Experimental results

GaAs (donor, As site, low temperature, for S) by measurement -> defect level below the conduction band 5.9 meV
Al0.47Ga0.53As (electron-irradiation trap E3, corrected activation energy, tentative assignment, for Ga vacancy) by measurement -> defect level below the conduction band 850 meV
AlN (film, donor, Si-doped sample B, ND 8.8e18 cm-3, for Si) by measurement -> defect level below the conduction band 238 meV
Si (double donor, neutral centre (0/+), isolated, ground state 1s(A1), for S) by measurement -> defect level below the conduction band 318 meV
GaAs (donor, Ga site, for Ge) by measurement -> defect level below the conduction band 5.9 meV
Ge (substitutional donor, deeper of two levels, for Te) by measurement -> defect level below the conduction band 300 meV
Si (donor, excited state 3p0, for Sb) by measurement -> defect level below the conduction band 5.3 meV
Si (double donor, interstitial, neutral Mg0, for Mg) by measurement -> defect level below the conduction band 108 meV